## Li0.12Na0.88TaO3 (Pnma, ceramic, orthorhombic Pbnm, conventional ceramic)
Measured results
Young's modulus: 96.6 GPa

## CaAl2Si2O8 (Ca-feldspar)
Measured results
Young's modulus: 99 GPa

## Cd (P63/mmc, hcp)
Measured results
Young's modulus: 50 GPa

## Al (473 K)
Measured results
Young's modulus: 63 GPa